Values from experiment

## Ni (formation enthalpy of gaseous atoms at 25 C, 298 K)
Measured results
cohesive energy: 430 kJ/mol